Reported measurements

Al2O3 (isothermal) by measurement -> pressure derivative of the bulk modulus 4.1
NaF (villiaumite) by measurement -> pressure derivative of the bulk modulus 5.2
Fe3Al2Si3O12 (Ia-3d, almandine) by measurement -> pressure derivative of the bulk modulus 5.6
NaCl (298 K) by measurement -> pressure derivative of the bulk modulus 5.6
AgCl (adiabatic bulk modulus) by measurement -> pressure derivative of the bulk modulus 6.6
CsCl by measurement -> pressure derivative of the bulk modulus 5.1
NaCl (Fm-3m, NaCl structure, 300 K) by measurement -> pressure derivative of the bulk modulus 5.3
Fe2B by measurement -> pressure derivative of the bulk modulus 4.4
RbCl (Fm-3m, NaCl structure) by measurement -> pressure derivative of the bulk modulus 5.6
ZrSiSe (P4/nmm, tetragonal P4/nmm, Birch-Murnaghan fit, B0 = 80 GPa, 298 K) by measurement -> pressure derivative of the bulk modulus 16
MgSiO3 (bridgmanite, isothermal, from equation-of-state fit, 300 K) by measurement -> pressure derivative of the bulk modulus 4.1
Mg3Al2Si3O12 (Ia-3d, pyrope, adiabatic modulus, at about the Debye temperature) by measurement -> pressure derivative of the bulk modulus 4.9
Al2O3 (ceramic, adiabatic, Birch-Murnaghan fit, initial density 3.829 g/cm3) by measurement -> pressure derivative of the bulk modulus 4.1
SrO (Fm-3m, B1) by measurement -> pressure derivative of the bulk modulus 6
Mo (isothermal, Birch-Murnaghan fit to shock-derived isotherm with bulk modulus fixed at ultrasonic value, 293 K) by measurement -> pressure derivative of the bulk modulus 3.9
LiF (300 K) by measurement -> pressure derivative of the bulk modulus 5.1